By experiment, one obtains for K2Na5Fe15(PO4)12(OH)2 (arrojadite, Fe2+, M3,5 site, 31% area, natural mineral, for Fe, 298 K) a quadrupole splitting of 2.15 mm/s.
By experiment, one obtains for Dy(Fe0.7Co0.3)2 (Fd-3m, C15 Laves, eqQ/2, magnetically ordered state, for Fe, 4.2 K) a quadrupole splitting of 0.251 mm/s.
By experiment, one obtains for Fe2O3 (powder, hematite, minor phase in Ni-Cu-Zn ferrite sample, for Fe, 298 K) a quadrupole splitting of 0.225 mm/s.
Measurements on Li3.59Ti2.83Fe0.13O7 (Pnma, ramsdellite, octahedral Fe(II), 65% subspectrum; electrochemically lithiated, for Fe) yield a quadrupole splitting of 2.66 mm/s.